By experiment, one obtains for BeAl2O4 (chrysoberyl, 298 K) a formation enthalpy of -2298.5 kJ/mol. Measurements on OsO4 (white) yield a formation enthalpy of -384 kJ/mol. Measurements on YI3 (298 K) yield a formation enthalpy of -599.3 kJ/mol. By experiment, one obtains for Ni2SiO4 (orthorhombic, 298 K) a formation enthalpy of -1400.8 kJ/mol. By experiment, one obtains for NiSi2 (298 K) a formation enthalpy of -94.5 kJ/mol. By experiment, one obtains for PCl5 (P4/n, tetragonal, 298 K) a formation enthalpy of -463.2 kJ/mol. Measurements on Ca10(PO4)6(OH)2 (hydroxylapatite, natural, 298 K) yield a formation enthalpy of -13477 kJ/mol. By experiment, one obtains for NiAl2O4 (298 K) a formation enthalpy of -1915.9 kJ/mol. By experiment, one obtains for UO3 (δ, ReO3 structure, 298 K) a formation enthalpy of -1213.5 kJ/mol. Measurements on Na2O (298 K) yield a formation enthalpy of -419.98 kJ/mol. Measurements on CaS (293 K) yield a formation enthalpy of -469 kJ/mol. By experiment, one obtains for WN (P-6m2, δ, WC-type, 298 K) a formation enthalpy of -24.5 kJ/mol. Measurements on CaSO4(H2O)0.5 (298 K) yield a formation enthalpy of -1576 kJ/mol. By experiment, one obtains for NaNH2 (298 K) a formation enthalpy of -123.9 kJ/mol. By experiment, one obtains for Ca4Al2(CO3)(OH)12(H2O)3 (AFm, 298 K) a formation enthalpy of -7618.6 kJ/mol. Measurements on NdCl3(H2O)6 (298.15 K) yield a formation enthalpy of -2874.2 kJ/mol.